Experimental results

Experiment gives NiAl ((110) face, Al 2p3/2, metallic component under surface oxide, for Al) a core-level binding energy of 72.47 eV.

Experiments find that UO3 (γ, 4f5/2, for U) has a core-level binding energy of 391.9 eV.

Experiments find that P (2s, relative to Fermi level, for P) has a core-level binding energy of 189 eV.

Experiment gives CuInSe2 (In 4d, for In) a core-level binding energy of 18.55 eV.

Experiment gives Na2TeO4 (3d3/2, for Te) a core-level binding energy of 587 eV.

Experiment gives Pt (4d3/2, for Pt) a core-level binding energy of 331 eV.

Experiment gives Li (bcc, 1s, bulk component, for Li) a core-level binding energy of 54.906 eV.

Experiment gives Fe2O3 (1s, surface oxide on steel, C 1s at 285.0 eV, for O) a core-level binding energy of 530 eV.

Experiment gives LiCl (2p1/2, relative to conduction band bottom, for Cl) a core-level binding energy of 203.2 eV.

Experiments find that C (film, C60 fullerene, C 1s, C-C component, thick film measured in situ, for C) has a core-level binding energy of 284.7 eV.

Experiment gives Ba0.9Mg0.1Mn0.7Cu0.3O3 (O 1s, lattice oxygen component, nominal composition, for O) a core-level binding energy of 528.7 eV.

Experiment gives Ir (3d3/2, for Ir) a core-level binding energy of 2116 eV.